Reported measurements

| composition | density [g/cm³], measured |
|---|---|
| Ag0.990Cd0.010 | 10.5 |
| CaAl4 | 2.33 |
| HfN | 13.94 |
| ZrFe4Si2 (P42/mnm) | 6.63 |